Values from experiment

[lab-measured] Si (300 K): hole mobility = 0.038 m²/(V s)